Measured properties

Experiment gives Si (intrinsic, singly negative vacancy term, for Si) a diffusion prefactor D0 of 16 cm²/s.
Experiments find that Ni (Fm-3m, fcc, for Ni) has a diffusion prefactor D0 of 1.23 cm²/s.
Experiments find that Ge (for Te, 1023 to 1173 K) has a diffusion prefactor D0 of 5.6 cm²/s.
Experiment gives Be (for Fe, 973 to 1349 K) a diffusion prefactor D0 of 0.67 cm²/s.